Measured properties

Al2O3 (at 4000 nm, sapphire, along c) by measurement -> refractive index 1.67
CaCO3 (R-3c, at 1541 nm, calcite, in the basal plane, 298 K) by measurement -> refractive index 1.6338
AlAs (at 1000 nm) by measurement -> refractive index 2.9474
Be3Al2Si6O18 (at 589 nm, beryl, natural emerald, Gachala, Colombia, along c) by measurement -> refractive index 1.57